Reported measurements

According to lab measurements, Mg3Al2Si3O12 (pyrope) has a longitudinal speed of sound of 9.1 km/s. According to lab measurements, AlN (ceramic, typical polycrystalline ceramic, density 3.23 g/cm3) has a longitudinal speed of sound of 11 km/s. According to lab measurements, MgSiO3 (R-3, akimotoite) has a longitudinal speed of sound of 10 km/s. In the laboratory, MgO(Al2O3)2.61 (Fd-3m, spinel, Hill average from single-crystal elastic constants, 298 K) shows a longitudinal speed of sound of 9.9 km/s. According to lab measurements, LiNbO3 (trigonal, Hill average of single-crystal constants, adiabatic, 298 K) has a longitudinal speed of sound of 6.7 km/s. In the laboratory, CaCO3 (calcite) shows a longitudinal speed of sound of 6.6 km/s. In the laboratory, Al2O3 (R-3c, sapphire) shows a longitudinal speed of sound of 11 km/s. According to lab measurements, B4C (ceramic, hot-pressed, 97% purity, about 99% dense, unstressed, 298 K) has a longitudinal speed of sound of 14 km/s. According to lab measurements, FeCO3 (R-3c, siderite) has a longitudinal speed of sound of 7 km/s. According to lab measurements, MgO (Fm-3m, rock salt, Hill average from single-crystal constants, 298 K) has a longitudinal speed of sound of 9.7 km/s. According to lab measurements, Ca0.24Na0.76Al1.24Si2.76O8 (plagioclase feldspar, natural mineral, isotropic average) has a longitudinal speed of sound of 6.2 km/s. According to lab measurements, Pb (isotropic average from elastic moduli, 298 K) has a longitudinal speed of sound of 2.1 km/s. In the laboratory, NaCl (isotropic average from single-crystal constants, 600 K) shows a longitudinal speed of sound of 4.3 km/s. In the laboratory, Au shows a longitudinal speed of sound of 3.2 km/s. According to lab measurements, Mg2SiO4 (Pnma, forsterite) has a longitudinal speed of sound of 8.6 km/s. According to lab measurements, PbMoO4 (Hill average from single-crystal elastic constants, 298 K) has a longitudinal speed of sound of 3.9 km/s. In the laboratory, KH2PO4 (-42m, along [100]) shows a longitudinal speed of sound of 5.5 km/s. According to lab measurements, Al (along [111], 293 K) has a longitudinal speed of sound of 6.5 km/s. In the laboratory, NaCl (rock salt, X cut, plate (bulk) velocity, along [100]) shows a longitudinal speed of sound of 4.8 km/s. In the laboratory, Mn1.65Fe1.305Mg0.006Ca0.039Al2Si3O12 (Ia-3d, garnet, along [100]) shows a longitudinal speed of sound of 8.5 km/s. In the laboratory, CdS (along [11-20]) shows a longitudinal speed of sound of 4.2 km/s. In the laboratory, Si (isotropic average from elastic moduli, 298 K) shows a longitudinal speed of sound of 8.9 km/s. According to lab measurements, Y3Al5O12 (along [001]) has a longitudinal speed of sound of 8.6 km/s. According to lab measurements, Pb has a longitudinal speed of sound of 2.2 km/s. According to lab measurements, Mg2SiO4 (forsterite, along [100]) has a longitudinal speed of sound of 10 km/s. According to lab measurements, Al2O3 (ceramic, hot-pressed, density 3.92 g/cm3) has a longitudinal speed of sound of 11 km/s. In the laboratory, InP (F-43m, zincblende, along [111]) shows a longitudinal speed of sound of 5.2 km/s. According to lab measurements, SbSI (in the basal plane) has a longitudinal speed of sound of 1.7 km/s. According to lab measurements, TiB2 (ceramic, average over several tests) has a longitudinal speed of sound of 11 km/s. According to lab measurements, LiIO3 (along 27° rotated Y) has a longitudinal speed of sound of 4.2 km/s. In the laboratory, Pb shows a longitudinal speed of sound of 2 km/s. In the laboratory, Fe (cubic, 0 K) shows a longitudinal speed of sound of 5.9 km/s.